Measured properties

- Se (P3121, hexagonal): linear thermal expansion coefficient (experimental) 36.8 10⁻⁶/K
- Nd (273 to 373 K): linear thermal expansion coefficient (experimental) 7.4 10⁻⁶/K
- Al: linear thermal expansion coefficient (experimental) 23.04 10⁻⁶/K
- MgAl2O4 (Fd-3m, spinel): linear thermal expansion coefficient (experimental) 7.8 10⁻⁶/K